formula & method & Pockels coefficient [pm/V] \\
\hline
KH2PO4 (at 546 nm, tetragonal -42m, r41, unclamped) & experiment & 8.8 \\
ZnSe (at 633 nm, cubic -43m, r41, clamped (high frequency)) & experiment & 2 \\
KH2PO4 (at 633 nm, tetragonal, r63, unclamped) & experiment & 11 \\
GaAs (at 1150 nm, cubic (-43m), r41) & experiment & 1.4 \\
LiTaO3 (at 3390 nm, trigonal 3m, r51, clamped) & experiment & 15 \\
GaAs (at 1000 nm, r41, magnitude only (sign negative)) & experiment & 1.4 \\
LiNbO3 (r13, unclamped, 298 K) & experiment & 8.6 \\
ZnTe (at 690 nm, cubic (-43m), r41, unclamped) & experiment & 4 \\
NH4H2PO4 (tetragonal -42m, r63, unclamped (low frequency)) & experiment & -8.5 \\
LiNbO3 (largest coefficient) & experiment & 31 \\
Bi12TiO20 (at 514 nm, r231 (r41), 298 K) & experiment & 5.8 \\
ZnS (at 633 nm, β, r41, high frequency, clamped) & experiment & -1.6 \\
BaTiO3 (at 550 nm, r13, low frequency) & experiment & 8 \\
AgGaS2 (at 632.8 nm, r41, unclamped, low frequency, 298 K) & experiment & 4 \\
LiIO3 (at 633 nm, r13, clamped) & experiment & 4.1 \\
KNbO3 (at 632.8 nm, r51, clamped, 298 K) & experiment & 28 \\
Ba0.25Sr0.75Nb2O6 (at 633 nm, tetragonal, r33, unclamped (low frequency)) & experiment & 1340 \\
GaAs (r41) & experiment & 1.4 \\
KH2PO4 (at 633 nm, r41, unclamped) & experiment & 8.8 \\
KH2PO4 (at 656 nm, -42m, r63, clamped) & experiment & 9.7 \\
KNbO3 (orthorhombic mm2, r42) & experiment & 380 \\
LiNbO3 (at 633 nm, r22, clamped, absolute value, congruent, 2 mol% ZrO2, 298 K) & experiment & 2.9 \\
Sr0.75Ba0.25Nb2O6 (at 633 nm, rc, clamped) & experiment & 1090 \\
KNbO3 (at 632.8 nm, mm2, r51, clamped) & experiment & 28 \\
GaAs (at 900 nm, zincblende, r41, clamped) & experiment & 1.2 \\
La3Ga5.5Ta0.5O14 (r11, unclamped, 298 K) & experiment & -2.8 \\
LiTaO3 (rhombohedral, 3m, r33, clamped) & experiment & 36 \\
Sr0.25Ba0.75Nb2O6 (at 633 nm, 4mm, effective rc, clamped) & experiment & 41 \\
BaB2O4 (at 1060 nm, r11, low frequency) & experiment & 2.7 \\
ZnGeP2 (at 3391.3 nm, r63, clamped, 298 K) & experiment & -0.8 \\
Bi12SiO20 (at 515 nm, r41) & experiment & 4.5 \\
KH2AsO4 (r41, unclamped, 298 K) & experiment & 12 \\